Researchers measured CaCO3 (P63/mmc, vaterite, hexagonal pseudo-cell, Z = 2) and found that its unit cell is a = 4.13 Å, c = 8.49 Å.
When Ge3Nd4Rh4 (B2/b setting, c unique, gamma 110.08 deg) is measured, the unit cell is a = 21.021 Å, b = 7.941 Å, c = 5.652 Å.
Researchers measured ZnPt3 (Pm-3m, AuCu3 I type (L1_2)) and found that its unit cell is a = 3.893 Å.
Researchers measured MnO (Fm-3m, NaCl type, defective or distorted structure) and found that its unit cell is a = 4.445 Å.
When Cr3Ge (Pm-3n, β-W type) is measured, the unit cell is a = 4.623 Å.
When Ba3(PO4)2 (rhombohedral, hexagonal axes) is measured, the unit cell is a = 5.601 Å, c = 21 Å.
When LiH (cubic) is measured, the unit cell is a = 4.086 Å.
Researchers measured InAs0.6Sb0.4 (melt-grown and zone refined) and found that its unit cell is a = 6.25 Å.
When Sr3Lu2Ge3O12 (Ia-3d, garnet) is measured, the unit cell is a = 13.01 Å.
Researchers measured AuSe (β) and found that its unit cell is a = 8.355 Å, b = 3.663 Å, c = 6.262 Å.
Researchers measured NiAs2 (marcasite, 298 K) and found that its unit cell is c = 3.545 Å.
Researchers measured InGaZnO4 (R-3m, (1,1)-type) and found that its unit cell is a = 3.295 Å.
Researchers measured AlDy3Ge3 (Pmcn setting) and found that its unit cell is a = 17.266 Å, b = 8.175 Å, c = 5.999 Å.
When BaNb1.5Zr0.25O5.25 (tetragonal) is measured, the unit cell is a = 12.67 Å, c = 4.017 Å.
When Mg6Si4O10(OH)8 (lizardite 1T, orthohexagonal cell, one layer) is measured, the unit cell is a = 5.31 Å, b = 9.2 Å, c = 7.31 Å.
When Cs9Xe4O12Cl9 (I-4, body-centred tetragonal) is measured, the unit cell is a = 16.56 Å, c = 7.1 Å.
Researchers measured NaBO2 (hexagonal axes) and found that its unit cell is a = 11.925 Å, c = 6.439 Å.
Researchers measured KFe2S3 (rasvumite) and found that its unit cell is a = 9.035 Å, b = 11.022 Å, c = 5.426 Å.
Researchers measured CaCO3 (aragonite, 298 K) and found that its unit cell is a = 4.94 Å, b = 7.94 Å, c = 5.72 Å.
Researchers measured EuTiO3 (perovskite, cubic or pseudocubic perovskite cell) and found that its unit cell is a = 3.905 Å.
Researchers measured Ti3O5 (β (monoclinic), 298 K) and found that its unit cell is a = 9.82 Å.
When MgAl0.25Mn1.75O4 (spinel) is measured, the unit cell is a = 8.32 Å.
Researchers measured LaNi4.5Al0.5 (P6/mmm, CaCu5 type) and found that its unit cell is a = 5.043 Å, c = 4.025 Å.
Researchers measured As (orthorhombic, black phosphorus type) and found that its unit cell is c = 4.47 Å.
Researchers measured Hg3Te2Br2 (cubic) and found that its unit cell is a = 9.53 Å.
Researchers measured SmOCl (P4/nmm, PbFCl type) and found that its unit cell is a = 3.982 Å, c = 6.721 Å.
Researchers measured Rh0.653Ru0.347 (α, annealed at 950 °C, coexisting with ε) and found that its unit cell is a = 3.815 Å.
When YBa2Cu3O7 (123, O7-delta) is measured, the unit cell is a = 3.82 Å, b = 3.885 Å, c = 11.676 Å.
Researchers measured Rb3UF7 (cubic) and found that its unit cell is a = 9.567 Å.
Researchers measured Cs2KVF6 (Fm-3m, powder, elpasolite) and found that its unit cell is a = 9.047 Å.
When La0.55Li0.36Ti0.995Al0.005O3 (Pm-3m, perovskite) is measured, the unit cell is a = 3.87 Å.
Researchers measured Gd (P63/mmc, hcp, 298 K) and found that its unit cell is a = 3.639 Å, c = 5.789 Å.